Measured properties

Rh (Fm-3m, fcc, 273 K) | lab-measured | heat capacity 25.4 J/(mol K)
In (source labels it c_v, 300 K) | lab-measured | heat capacity 26.8 J/(mol K)
Tl2O (298.15 K) | lab-measured | heat capacity 78.9 J/(mol K)
Y2.97Nd0.03Al5O12 (ceramic, 1.0 at% Nd:YAG, 298 K) | lab-measured | heat capacity 360 J/(mol K)